Reported measurements

compound, source, magnetic order
SmRh2Si2, experimental, antiferromagnetic
"CuFeO2 (4-sublattice up-up-down-down, zero field)", experimental, antiferromagnetic
BaTbO3, experimental, antiferromagnetic
La0.38Eu0.29Ca0.33MnO3 (perovskite), experimental, antiferromagnetic
"Mn (Fm-3m, γ)", experimental, antiferromagnetic
"LaFeAsO (stripe (pi,0) order of Fe moments)", experimental, antiferromagnetic
FeS, experimental, antiferromagnetic
"SmMnO3 (perovskite, canted)", experimental, antiferromagnetic
"NpCu2Si2 (I4/mmm, ThCr2Si2 type)", experimental, ferromagnetic
"Fe2O3 (R-3c, haematite (α, corundum), below 260 K; weakly ferromagnetic above)", experimental, antiferromagnetic
Cr2Se3 (NiAs type with ordered Cr vacancies), experimental, antiferromagnetic
"NpB2 (polycrystal, hexagonal)", experimental, ferromagnetic
"EuSe (Fm-3m, NaCl type, weakly antiferromagnetic, metamagnetic in applied field)", experimental, antiferromagnetic
"Mn3GaN (perovskite, triangular spin arrangement in (111))", experimental, antiferromagnetic
"Gd69Co31 (amorphous, metallic glass)", experimental, ferromagnetic
UCuSb2, experimental, ferromagnetic